composition, source, diffusion prefactor D0 [cm²/s]
"Cu (for Au, 1084 to 1341 K)", experimental, 0.897
Cu (for Au), experimental, 0.15
"Co0.9974Si0.0026 (for Ni, 1045 to 1321 K)", experimental, 0.34
"Fe (α, chemical diffusion, about 0 at% Si, for Si, 1073 to 1673 K)", experimental, 8